| Compound | E_g (eV) |
|---|---|
| mercury thiochromite (HgCr2S4) | 1.4 |
| Hg3Li | 0 |